Values from experiment

Experiments find that MnO (manganosite, adiabatic) has a pressure derivative of the bulk modulus of 4.7.

Experiment gives CsCl a pressure derivative of the bulk modulus of 5.09.

Experiment gives Al (adiabatic modulus, isothermal pressure derivative, 298 K) a pressure derivative of the bulk modulus of 4.854.

Experiment gives SiO2 (amorphous, fused silica, 298 K) a pressure derivative of the bulk modulus of -6.3.

Experiment gives CO2 (I) a pressure derivative of the bulk modulus of 6.

Experiments find that SnS (α) has a pressure derivative of the bulk modulus of 5.5.

Experiments find that Ta has a pressure derivative of the bulk modulus of 3.6.

Experiments find that Y (isothermal) has a pressure derivative of the bulk modulus of 2.2.